In the laboratory, Pt (near 273 K (temperature printed as 237 K)) shows a resistivity of 9.82 μΩ cm. In the laboratory, VC (Fm-3m, NaCl type) shows a resistivity of 59 μΩ cm. In the laboratory, Ni (bulk metal, 273 K) shows a resistivity of 6.14 μΩ cm. According to lab measurements, Ni0.711Cr0.211Si0.078 (annealed 400 C 1 h, nominal composition converted from wt%) has a resistivity of 124.8 μΩ cm. According to lab measurements, Cu0.081Pd0.919 (5 wt% Cu, 300 K) has a resistivity of 21.02 μΩ cm. According to lab measurements, Zr (commercial purity, typical) has a resistivity of 41 μΩ cm. In the laboratory, Ag (350 K) shows a resistivity of 1.932 μΩ cm. According to lab measurements, NiSi2 (film, thin film formed by metal-polysilicon reaction, 298 K) has a resistivity of 50 μΩ cm. According to lab measurements, Pt0.546Ni0.454 has a resistivity of 27 μΩ cm. In the laboratory, U (orthorhombic, 298 K) shows a resistivity of 27 μΩ cm. According to lab measurements, Nb (bcc, 293 K) has a resistivity of 16.9 μΩ cm. In the laboratory, Sb (293 K) shows a resistivity of 41.2 μΩ cm. In the laboratory, Pd (293 K) shows a resistivity of 9.8 μΩ cm. In the laboratory, NbSi2 (P6222, C40) shows a resistivity of 50.4 μΩ cm. In the laboratory, Fe (cubic, purest metal, from measured resistivity-temperature coefficient product, 273 K) shows a resistivity of 8.9 μΩ cm. According to lab measurements, Mo (average value for heating conductor, 1373 K) has a resistivity of 34.5 μΩ cm. According to lab measurements, Fe0.899Co0.095Cr0.006 (polycrystal, textured sheet, nominal composition, percentages taken as weight) has a resistivity of 22.9 μΩ cm. In the laboratory, Na (Im-3m, bcc, 295 K) shows a resistivity of 4.74 μΩ cm. In the laboratory, Mo (Im-3m, bcc, bulk) shows a resistivity of 5.3 μΩ cm. In the laboratory, Hf (hcp, 273 K) shows a resistivity of 29.4 μΩ cm. In the laboratory, Cu0.990Zn0.010 (99 wt% Cu, 350 K) shows a resistivity of 2.36 μΩ cm. According to lab measurements, Li (273 K) has a resistivity of 8.45 μΩ cm. In the laboratory, Pd (99.5% purity) shows a resistivity of 10.8 μΩ cm. According to lab measurements, La1.8Sr0.2CuO4 (ab-plane, normal state, in the basal plane, 100 K) has a resistivity of 200 μΩ cm.